Values from experiment

Experiment gives NaCl (from expansion and compressibility, Cv taken as 3R) a Grüneisen parameter of 1.59.

Experiments find that SrMoO4 (Hill average from single-crystal elastic constants) has a Grüneisen parameter of 1.034.

Experiment gives AlSb (high-temperature value) a Grüneisen parameter of 0.6.

Experiment gives Pd (lattice part, low-temperature limit) a Grüneisen parameter of 2.25.

Experiments find that La1.85Sr0.15CuO4 (293 K) has a Grüneisen parameter of 1.6.

Experiments find that Al2O3 (R-3c, α-Al2O3 (trigonal), from Hill average bulk modulus, 300 K) has a Grüneisen parameter of 1.279.

Experiment gives CsCl (Pm-3m, CsCl structure, low-temperature limit (T to 0 K)) a Grüneisen parameter of 1.98.

Experiment gives Cu (fcc, 298 K) a Grüneisen parameter of 2.02.

Experiments find that CdF2 (Fm-3m, fluorite, 295 K) has a Grüneisen parameter of 2.446.

Experiments find that K (bcc) has a Grüneisen parameter of 1.34.

Experiments find that SiO2 (α-quartz, from measured expansion, bulk modulus and heat capacity, 293 K) has a Grüneisen parameter of 0.668.

Experiment gives RbCl (Fm-3m, NaCl structure) a Grüneisen parameter of 1.39.

Experiment gives Pt (fcc) a Grüneisen parameter of 2.54.

Experiment gives TiO2 (P42/mnm, rutile, thermal, from Hill average bulk modulus, 298 K) a Grüneisen parameter of 1.721.

Experiment gives W (from cV/beta extrapolated to 0 K) a Grüneisen parameter of 1.74.

Experiment gives Ag (fcc) a Grüneisen parameter of 2.4.